Reported measurements

- Rb (sublimation enthalpy at 298.15 K, 298 K): cohesive energy (lab-measured) 80 kJ/mol
- Be (standard enthalpy of atomisation): cohesive energy (lab-measured) 326 kJ/mol
- Al (enthalpy of atomisation at 298 K, not 0 K, 298 K): cohesive energy (lab-measured) 329.7 kJ/mol
- Au (enthalpy of atomisation): cohesive energy (lab-measured) 366.1 kJ/mol
- Ho (standard enthalpy of atomisation): cohesive energy (lab-measured) 296 kJ/mol
- Be (standard enthalpy of atomisation, not 0 K energy): cohesive energy (lab-measured) 324.3 kJ/mol
- Pu (atomization enthalpy of standard state, 298 K): cohesive energy (lab-measured) 364.4 kJ/mol
- Gd (hexagonal close-packed, sublimation enthalpy, 298 K): cohesive energy (lab-measured) 402.3 kJ/mol